Values from experiment

[experimental] C (thermionic): work function = 5 eV
[experimental] Rb (approximate, surface state affects value): work function = 2.13 eV
[experimental] Mo ((100) face, bcc): work function = 4.8 eV
[experimental] Ni ((111) face, fcc): work function = 5.35 eV
[experimental] Cs (approximate, surface state affects value): work function = 1.94 eV
[experimental] TiO2 ((110) face, stoichiometric surface, annealed in air): work function = 4.81 eV
[experimental] HfN (film, effective work function on SiO2 gate oxide, as-deposited sputtered film): work function = 4.65 eV
[experimental] Pr (P63/mmc, hexagonal (A3)): work function = 2.7 eV
[experimental] Re (P63/mmc, polycrystal, hcp): work function = 4.9 eV
[experimental] Sb: work function = 4.7 eV
[experimental] Sr (mean of literature values): work function = 2.35 eV
[experimental] La2O3 (apparent, from Richardson plot): work function = 3.18 eV